Reported measurements

Researchers measured Pa (Im-3m, β, bcc, above 1170 C) and found that its unit cell is a = 3.81 Å.